Values from experiment

[experimental] PbS (at 619.9 nm): reflectance = 43 %
[experimental] MoS2 (at 546 nm, molybdenite, approximate, in air, maximum over crystal orientations): reflectance = 39 %
[experimental] CuSbS2 (Pnma, at 640 nm, chalcostibite, R1, natural mineral): reflectance = 34 %
[experimental] Ag (at 200 nm): reflectance = 27 %
[experimental] Ni (at 620 nm): reflectance = 65 %
[experimental] Co (at 1000 nm, smooth surface, 298 K): reflectance = 67 %
[experimental] Cr (at 10000 nm, polished, near-normal incidence): reflectance = 93 %
[experimental] Zn (at 2000 nm, polished surface): reflectance = 94 %
[experimental] UO2 (at 458 nm, 2000 K): reflectance = 18 %
[experimental] Fe0.898S (at 546 nm, hexagonal pyrrhotite, 47.3 at. % metals, in the basal plane): reflectance = 34 %
[experimental] Pb5Sb4S11 (at 540 nm, boulangerite, minimum): reflectance = 38 %
[experimental] Ti (at 10000 nm, 25 deg incidence, bright metal surface, 298 K): reflectance = 85 %